Measured properties

compound	optical gap (measured) [eV]
EuO (absorption edge, optical absorption, 298 K)	1.1